Values from experiment

compound	electron mobility (experimental) [cm²/(V s)]
HgIn2S4	1.7